Ge (273 K) by measurement -> electron mobility 4200 cm²/(V s)
Al68Cu17Ru15 (quasicrystal, low-temperature limit, single-band analysis, Hall) by measurement -> electron mobility 2.34 cm²/(V s)
GaAs (maximum (intrinsic or purest) value, 300 K) by measurement -> electron mobility 8500 cm²/(V s)
Cd2SnO4 (film, sprayed film annealed in vacuum at 300 C, approximate, Hall, 298 K) by measurement -> electron mobility 30 cm²/(V s)